Measured properties

Measurements on Ag (sublimation enthalpy) yield a cohesive energy of 285 kJ/mol.

Measurements on Rb (standard enthalpy of sublimation (atomization)) yield a cohesive energy of 80.9 kJ/mol.

By experiment, one obtains for V (enthalpy of atomisation at 298.15 K, 298 K) a cohesive energy of 514.6 kJ/mol.

Measurements on Be (standard sublimation enthalpy) yield a cohesive energy of 321 kJ/mol.

Measurements on Li (atomisation enthalpy at 298 K from standard-state element, 298 K) yield a cohesive energy of 159.3 kJ/mol.

Measurements on Ce (heat of sublimation at 25 C, 298 K) yield a cohesive energy of 422.6 kJ/mol.

Measurements on Be (hcp, atomization enthalpy at 298 K, 298 K) yield a cohesive energy of 324.3 kJ/mol.

By experiment, one obtains for Cs (standard enthalpy of atomization at 298 K, 298 K) a cohesive energy of 78.7 kJ/mol.

By experiment, one obtains for Ta (enthalpy of atomization) a cohesive energy of 782 kJ/mol.

By experiment, one obtains for B (standard enthalpy of atomisation) a cohesive energy of 555 kJ/mol.

By experiment, one obtains for AlP a cohesive energy of 827 kJ/mol.

By experiment, one obtains for Cu (standard enthalpy of atomization at 298 K, 298 K) a cohesive energy of 339.3 kJ/mol.